Reported measurements

Experiments find that RbI (Fm-3m, NaCl structure, from elastic constants, zero pressure, elastic) has a Debye temperature of 100.8 K.
Experiment gives CoSi (calorimetric) a Debye temperature of 510 K.
Experiment gives SrTiO3 (Pm-3m, perovskite, cubic, Hill average of single-crystal constants, elastic, 298 K) a Debye temperature of 689.6 K.
Experiments find that Co (P63/mmc, hcp, elastic, 0 K) has a Debye temperature of 469 K.
Experiment gives Pb (Bloch-Grüneisen fit over lower temperatures, resistivity) a Debye temperature of 86 K.
Experiments find that C (Fd-3m, diamond, from specific heat at half the Dulong-Petit value, calorimetric) has a Debye temperature of 1860 K.
Experiments find that Mg2Si (Fm-3m) has a Debye temperature of 450 K.
Experiments find that Au (referred to 0 K) has a Debye temperature of 162.4 K.